Measured properties

formula	standard entropy (experimental) [J/(mol K)]
Mg2SiO4 (ringwoodite, 298 K)	82.7
S (orthorhombic, 298 K)	31.81